Reported measurements

Measurements on Na2Ca3Si6O16 (at 589 nm, devitrite, greatest principal value) yield a refractive index of 1.579.

By experiment, one obtains for KAlSi3O8 (adularia, red light, middle principal value) a refractive index of 1.523.

By experiment, one obtains for AlN (at 500 nm, along c, 298 K) a refractive index of 2.216.

Measurements on ZnGeP2 (I-42d, at 1000 nm, in the basal plane) yield a refractive index of 3.2478.

Measurements on Li(N2H5)BeF4 (at 577 nm, greatest principal value) yield a refractive index of 1.4054.

Measurements on (Pt(NH3)4)(Pt(NO2)4) (greatest principal value) yield a refractive index of 1.78.

Measurements on CuB(OH)4Cl (P4/n, at 589 nm, bandylite, along c) yield a refractive index of 1.641.

Measurements on BaO (Fm-3m, at 589 nm, halite type) yield a refractive index of 1.958.

By experiment, one obtains for InP (film, 5e+17 carriers per cm³, at 1550 nm, n-type and p-type layers) a refractive index of 3.17.

Measurements on AlO(OH) (at 589 nm, boehmite, single listed value) yield a refractive index of 1.65.

Measurements on MgF2 (tetragonal, anisotropic) yield a refractive index of 1.38.

Measurements on Mg6Mn2(CO3)(OH)16(H2O)4 (at 589 nm, desautelsite, along c) yield a refractive index of 1.547.